composition	defect level above the valence band (lab-measured) [eV]
C (Fd-3m, diamond, acceptor, substitutional, natural IIb crystals, for B)	0.37
CdS (sensitising centre (class II), approximate, for Cd vacancy)	1.1
GaN (acceptor, approximate, from broad emission band assuming conduction band to acceptor recombination, for Cd, 2 K)	0.5
Si (diffused Fe, level depends on quenching rate, for Fe)	0.33
GaAs (acceptor, second shallower Fe-related level, for Fe)	0.37
Si (1.1e+18 carriers per cm³, acceptor, lowered by heavy doping, for B)	0.017
SiC (6H, acceptor, approximate, activation energy of resistivity in undoped semi-insulating substrate, for B)	0.35
GaAs (acceptor, fifth of five levels, for Cu)	0.44
Si (hydrogenated Rh-doped sample, for RhH1 complex)	0.5
ZnO (acceptor, deep state, for Li)	0.85
GaAs (simple acceptor, ionization energy, for Si)	0.035
GaAs (substitutional, double acceptor, second acceptor level (Cu2-), for Cu)	0.44